Reported measurements

Q: What Curie temperature has been measured for Mn3O4 (tetragonally distorted spinel, canted ferrimagnet, printed as T_N)?
A: 42 K.

Task: give the experimental result for Fe3Ge (P63/mmc, hexagonal ε (D019), dominant phase in Fe-27 at.% Ge alloy).
Answer: Curie temperature 638 K

Task: give the experimental result for Mn0.667Cr0.333O2.
Answer: Curie temperature 117 K

Task: give the experimental result for Ti2FeRu2Rh3B2 (P4/mbm, approximate).
Answer: Curie temperature 390 K

Task: give the experimental result for Sr4Ru3O10 (canted ferromagnet).
Answer: Curie temperature 105 K

Q: What Curie temperature has been measured for EuFe2P2 (I4/mmm, ThCr2Si2 type)?
A: 27 K.

Q: What Curie temperature has been measured for CaRu0.3Mn0.7O3 (composition approximate, maximum of the series)?
A: 170 K.

Task: give the experimental result for Ni50.0Mn18.6Ga31.4 (film, approximate, 75 nm epitaxial film on MgO(001), austenite, composition ±1 at.%).
Answer: Curie temperature 344 K

Q: What Curie temperature has been measured for TbRuB2 (Pnma)?
A: 49 K.

Q: What Curie temperature has been measured for Fe2CrSi?
A: 630 K.

Task: give the experimental result for CeCo4B (P6/mmm, CeCo4B type).
Answer: Curie temperature 280 K

Q: What Curie temperature has been measured for Dy?
A: 91 K.

Q: What Curie temperature has been measured for Cr7Te8 (ordered)?
A: 350 K.

Task: give the experimental result for Tb (transition from helix to planar ferromagnet).
Answer: Curie temperature 220 K

Task: give the experimental result for EuTi0.8Nb0.2O3 (perovskite).
Answer: Curie temperature 10 K

Q: What Curie temperature has been measured for Ni89.5Co1.0Si9.2 (polycrystal)?
A: 367 K.

Task: give the experimental result for La0.8Ca0.2MnO3.
Answer: Curie temperature 182 K

Task: give the experimental result for ErNiBC (polycrystal, LuNiBC type, sample not single phase).
Answer: Curie temperature 4.7 K

Task: give the experimental result for YFeNi4.
Answer: Curie temperature 234 K

Q: What Curie temperature has been measured for Co80B10P10 (amorphous)?
A: 770 K.

Task: give the experimental result for ErFe0.8Mn1.2 (Fd-3m, powder, C15 (MgCu2 type)).
Answer: Curie temperature 136 K

Task: give the experimental result for Gd1.141Fe4B4.
Answer: Curie temperature 24 K

Q: What Curie temperature has been measured for CrO2?
A: 396 K.

Task: give the experimental result for Ni(ReO4)2 (powder, monoclinic, approximate).
Answer: Curie temperature 13 K

Q: What Curie temperature has been measured for U3Sb4?
A: 146 K.

Task: give the experimental result for TbAl1.92Ni0.08.
Answer: Curie temperature 118 K

Task: give the experimental result for CuCr2Se4 (Fd-3m, spinel).
Answer: Curie temperature 460 K

Q: What Curie temperature has been measured for Dy0.25Er0.75Al2?
A: 24 K.

Task: give the experimental result for AmFe2 (Fd-3m, cubic Laves phase (MgCu2 type)).
Answer: Curie temperature 613 K

Task: give the experimental result for Gd5Si3.2Sn0.8 (Pnma, polycrystal, Gd5Si4 type orthorhombic, minimum of dM/dT in 1.6 T field; minor GdSi-type phase present).
Answer: Curie temperature 320 K

Task: give the experimental result for Ni49.2Mn29.6Ga21.2.
Answer: Curie temperature 376 K

Q: What Curie temperature has been measured for Tm3Fe5O12 (Ia-3d, garnet, ferrimagnetic Neel temperature)?
A: 549 K.